Values from experiment

As measured, Zr (to 6 neighbours in adjacent layers, for Zr-Zr, 298 K) is found to have a bond length of 3.179 Å.

As measured, K3Na(CrO4)2 (P-3m1, for Na-O) is found to have a bond length of 2.364 Å.

LiClO4(H2O)3 (mean over octahedral Li-O distances, for Li-O) was studied experimentally, and its bond length equals 2.13 Å.

As measured, PrNiO3 (powder, shorter Ni-O shell, about 4 of 6 neighbours, metallic phase, for Ni-O, 150 K) is found to have a bond length of 1.917 Å.

As measured, ZnO (P63mc, wurtzite, average over the tetrahedron, for Zn-O) is found to have a bond length of 1.988 Å.

U (Cmcm, α, for U-U, 298 K) was studied experimentally, and its bond length equals 2.762 Å.

As measured, Cr(NH3)3(O2)2 (Pnma, orthorhombic, shorter of two peroxide groups, Cr in 8-fold position, for O-O) is found to have a bond length of 1.41 Å.

As measured, GeO2 (P42/mnm, rutile, average octahedral distance, for Ge-O) is found to have a bond length of 1.9 Å.